Researchers measured CdTe (zincblende) and found that its melting point is 1098 °C.
Researchers measured AlCl3 (under its own vapour pressure, above 1 atm) and found that its melting point is 192.4 °C.
Researchers measured FeCl3(H2O)6 and found that its melting point is 37 °C.
When YCa4O(BO3)3 is measured, the melting point is 1500 °C.
Researchers measured Mg3Sb2 and found that its melting point is 1228 °C.
When Co0.5LiGe1.5O4 (spinel) is measured, the melting point is 980 °C.
Researchers measured Ga4Pd5 and found that its melting point is 1010 °C.
Researchers measured Pb16Sb10S31 (orthorhombic, incongruent) and found that its melting point is 636 °C.